Researchers measured Sm1.1316Fe4B4 (Fe-B sublattice subcell of composite structure, 298 K) and found that its unit cell is c = 3.912 Å.